Laboratory data

By experiment, one obtains for CuInSe2 (I-42d, chalcopyrite, assuming isotropic parabolic bands, heavy holes) a hole mass of 0.71 m_e.

By experiment, one obtains for SiC (α, 300 K) a hole mass of 1 m_e.